formula & method & bulk modulus [GPa] \\
\hline
Hf2SnC & experiment & 169 \\
W (soft) & experiment & 310 \\
Fe72Pt28 (adiabatic, 298 K) & experiment & 120 \\
MgO (Fm-3m, rock salt, isothermal, from single-crystal elastic constants, 298 K) & experiment & 160.35 \\
Al2O3 (R-3c, corundum type, ruby, 0.05 mol% Cr, 300 K) & experiment & 254 \\
MnO (polycrystal, cubic, 293 K) & experiment & 154 \\
TiO2 (P42/mnm, rutile, adiabatic, Hill average from single-crystal constants, 298 K) & experiment & 215.51 \\
Cr (298 K) & experiment & 162.79 \\
Si (adiabatic, from measured elastic constants, 298 K) & experiment & 97.84 \\
NaBr (Fm-3m, rock salt, isothermal, from single-crystal elastic constants, 298 K) & experiment & 18.91 \\
MnO (Fm-3m, B1, isotherm reduced from Hugoniot, Birch-Murnaghan fit with K' fixed at 4) & experiment & 142 \\
CuCl (F-43m, zincblende, adiabatic) & experiment & 39.33 \\
RbCl (cubic, from single-crystal elastic constants, 295 K) & experiment & 16.2 \\
SnO2 (P42/mnm, rutile, K' assumed 7) & experiment & 218 \\
Fe3Al2Si3O12 (Ia-3d, powder, almandine garnet, isothermal, K0' fixed at 4, 298 K) & experiment & 168.3 \\
B & experiment & 178 \\
NH4Cl (solid, 190 K) & experiment & 24.9 \\
CaMg(CO3)2 (trigonal, adiabatic, Hill average from measured single-crystal stiffnesses, 298 K) & experiment & 94.8 \\
CaF2 (Fm-3m, fluorite) & experiment & 83 \\
MgO (ceramic, density 3.506 g/cm3, 298 K) & experiment & 156.4 \\
CuFe2S3 (cubanite, pressure derivative assumed 4) & experiment & 55.3 \\
Pt (isothermal, fitted with high-temperature data, 300 K) & experiment & 273 \\
NaClO3 (cubic, from single-crystal elastic constants, 293 K) & experiment & 25.6 \\
GaN (Fm-3m, NaCl type, bulk material, high-pressure phase) & experiment & 208 \\
Fe2SiO4 (Fd-3m, ahrensite, adiabatic) & experiment & 220 \\
Fe & experiment & 179.5 \\
GaP & experiment & 88.8 \\
NaF (from measured single-crystal elastic constants, 298 K) & experiment & 48.1 \\
KBr (Fm-3m, rock-salt) & experiment & 17.4 \\
AlAs (cubic) & experiment & 78 \\
Mo (cubic, from single-crystal elastic constants, 293 K) & experiment & 270.7 \\
Au (fcc, commercial purity) & experiment & 167 \\